Reported measurements

Sb2S3 (black, 298 K) | experimental | standard entropy 182 J/(mol K)
Fe3O4 (298 K) | experimental | standard entropy 146.3 J/(mol K)
NaCl (298.15 K) | experimental | standard entropy 72.11 J/(mol K)
Cu3As (298.15 K) | experimental | standard entropy 137.24 J/(mol K)
K4Fe(CN)6 (298 K) | experimental | standard entropy 418.8 J/(mol K)
Rb (298 K) | experimental | standard entropy 76.2 J/(mol K)
P (white, 298 K) | experimental | standard entropy 41.05 J/(mol K)
FeO | experimental | standard entropy 58.5 J/(mol K)
Gd2O3 (cubic, 298.15 K) | experimental | standard entropy 150.6 J/(mol K)
Ba (Im-3m, bcc, 298 K) | experimental | standard entropy 62.8 J/(mol K)
Ba(OH)2(H2O)8 (298.15 K) | experimental | standard entropy 427 J/(mol K)
ZrF4 (298 K) | experimental | standard entropy 104.7 J/(mol K)
Tm (hcp, 298 K) | experimental | standard entropy 74 J/(mol K)
CoCl2 (CdCl2 type, 298 K) | experimental | standard entropy 109 J/(mol K)
KCN (298 K) | experimental | standard entropy 128 J/(mol K)
NaBr (298.15 K) | experimental | standard entropy 85.8 J/(mol K)